Measured properties

- CdO (film, direct allowed Tauc fit, Tauc plot): optical gap (experimental) 2.45 eV
- WSe2 (monolayer, PL peak, on epitaxial graphene/SiC, photoluminescence): optical gap (experimental) 1.63 eV
- In2O3 (film, direct allowed, 74.3 nm thick, O2 pressure 3E-5 mbar, annealed at 400 C, Tauc plot): optical gap (experimental) 3.56 eV
- GaN (optical absorption, 298 K): optical gap (experimental) 3.43 eV
- TiO2 (I41/amd, powder, anatase, undoped, UV-vis diffuse reflectance): optical gap (experimental) 3.2 eV
- As40Se60 (amorphous): optical gap (experimental) 1.77 eV
- CdSe (film, approximate effective gap, painted layer annealed with ZnCl2 flux, photocurrent spectral response): optical gap (experimental) 1.75 eV
- TiO2 (I41/amd, film, anatase, doped with 5.37 at% Mo, annealed at 400 °C): optical gap (experimental) 3.11 eV
- Ga2O3 (film, β, intrinsic): optical gap (experimental) 4.9 eV
- YCuOSe (polycrystal, bulk sample): optical gap (experimental) 2.58 eV
- BaHf0.5Ti0.5O3 (amorphous, film, direct allowed transition fit, spectroscopic ellipsometry): optical gap (experimental) 4.6 eV
- Sb2Se3 (film, electrodeposited, annealed in nitrogen, UV-visible absorption): optical gap (experimental) 1.19 eV
- Ge2Sb2Te5 (hexagonal): optical gap (experimental) 0.5 eV
- ZnO (film, 7.3e+13 carriers per cm³, Ga-doped, n-type, sputtered): optical gap (experimental) 3.37 eV
- ZnO (P63mc, film, wurtzite, direct, 2 at.% H, sputtered at 150 C, optical absorption): optical gap (experimental) 3.31 eV
- Cd0.4Zn0.6Te (F-43m, film, zincblende, direct, thermally evaporated, annealed at 400 C in Ar, UV-VIS-NIR spectroscopy): optical gap (experimental) 1.7 eV
- BaTiO3 (amorphous, film, direct-gap Tauc fit, sputtered in pure argon without hydrogen, Tauc plot, 298 K): optical gap (experimental) 3.76 eV
- ZnBi2O6 (diffuse reflectance): optical gap (experimental) 1.53 eV
- ZnTiO3 (powder, c-ZnTiO3, assigned to this phase in a multiphase sol-gel powder, DR UV-vis): optical gap (experimental) 3.36 eV
- TiO2 (P42/mnm, film, rutile): optical gap (experimental) 2.9 eV
- GaSb (0 K): optical gap (experimental) 0.8 eV
- WSe2 (monolayer, direct): optical gap (experimental) 1.7 eV
- GeTe (amorphous, photon energy where absorption coefficient is 100 cm-1, 298 K): optical gap (experimental) 0.52 eV
- ZrSe3 (ZrSe3 type, diffuse reflectance spectroscopy): optical gap (experimental) 1.11 eV
- ZnO (P63mc, film, wurtzite, direct, spray pyrolysis on glass, 0.15 M precursor, Tauc plot, 298 K): optical gap (experimental) 3.1 eV
- CdS (film, direct, air annealed, chemical bath pH 8.3, optical transmission): optical gap (experimental) 2.36 eV
- ZrTe5 (sample B, sample-dependent absorption onset, optical conductivity): optical gap (experimental) 0.07 eV
- CdS (P63mc, film, wurtzite, optical absorption edge): optical gap (experimental) 2.36 eV
- LaCuOSe (film): optical gap (experimental) 2.8 eV
- Si (amorphous, film, hydrogenated a-Si:H, annealed state, sample 280A): optical gap (experimental) 1.7 eV
- PbBi2Nb2O9: optical gap (experimental) 2.88 eV
- Bi24O31Br10 (powder, monoclinic, Tauc plot with exponent 1/2 (indirect form), hydrothermal nanosheet powder, UV-Vis diffuse reflectance Tauc): optical gap (experimental) 2.72 eV